Values from experiment

- Na2Ti2As2O (I4/mmm, powder, anti-K2NiF4 type, 310 K): unit cell (experimental) a = 4.081 Å, c = 15.331 Å
- NpAl2 (cubic): unit cell (experimental) a = 7.785 Å
- Ga2Te3 (F-43m, zincblende, annealed, no superstructure reported): unit cell (experimental) a = 5.906 Å
- CrB (TlI type, Amma setting): unit cell (experimental) a = 2.93 Å, b = 2.97 Å, c = 7.86 Å
- La1.85Ba0.15CuO4 (I4/mmm, tetragonal): unit cell (experimental) a = 3.782 Å, c = 13.249 Å
- In (face-centred tetragonal, face-centred tetragonal cell, 293 K): unit cell (experimental) a = 4.598 Å, c = 4.947 Å
- Cs3ThF7 (Fm-3m, cubic): unit cell (experimental) a = 10.04 Å
- Pb(Zn0.0667Nb0.1333Zr0.4Ti0.4)O3 (ceramic, tetragonal perovskite, undoped, coexisting rhombohedral phase): unit cell (experimental) a = 4.064 Å, c = 4.081 Å
- HgInSe2 (tetragonal): unit cell (experimental) a = 11.61 Å
- FePO4(H2O)3 (koninckite): unit cell (experimental) a = 11.95 Å, c = 14.52 Å
- Na0.38K0.12Ca1.8Mg5.2Al0.23Si7.8O22(OH)2 (tremolite): unit cell (experimental) a = 9.863 Å, b = 18.048 Å, c = 5.285 Å
- CuSn (P63/mmc, NiAs type, 298 K): unit cell (experimental) a = 4.198 Å, c = 5.096 Å
- CuAl2 (I4/mcm, khatyrkite): unit cell (experimental) a = 6.07 Å, c = 4.89 Å
- Hg3CrO4S2 (edoylerite, monoclinic): unit cell (experimental) a = 7.524 Å
- Co(OH)2 (α): unit cell (experimental) a = 3.1 Å, c = 8 Å
- Cu2ZnGeS4 (orthorhombic): unit cell (experimental) c = 6.13 Å